Researchers measured Eu2(OH)4SO4 (powder) and found that its unit cell is a = 13.87 Å, b = 3.68 Å, c = 6.3 Å.

When MoS2 (trigonal prismatic coordination) is measured, the unit cell is a = 3.16 Å.

When Cs3Dy2Br9 (R-3c, powder, Cs3Tl2Cl9 type) is measured, the unit cell is a = 13.64 Å, c = 19.35 Å.

When Sm2(MoO4)3 is measured, the unit cell is a = 10.44 Å, b = 10.47 Å, c = 10.77 Å.

When Sr2ZnGe2OS6 (tetragonal) is measured, the unit cell is c = 6.18 Å.

When CdI2 (P63mc, C27 type) is measured, the unit cell is a = 4.25 Å.

When Ga2S3 (F-43m, sphalerite) is measured, the unit cell is a = 5.18 Å.

When LaF3 (P63/mcm, tysonite) is measured, the unit cell is a = 7.16 Å, c = 7.33 Å.

Researchers measured Nb0.494Zr0.277Mo0.229 (Im-3m, polycrystal, bcc β solid solution, quenched) and found that its unit cell is a = 3.29 Å.

Researchers measured LaMnO3 (orthorhombic perovskite, Pbnm) and found that its unit cell is a = 5.54 Å, b = 5.75 Å, c = 7.69 Å.

When PbNb2O6 (orthorhombic, ferroelectric phase) is measured, the unit cell is a = 17.65 Å, b = 17.91 Å, c = 7.74 Å.

Researchers measured MgSO4(H2O) (kieserite) and found that its unit cell is a = 6.89 Å, b = 7.62 Å, c = 7.64 Å.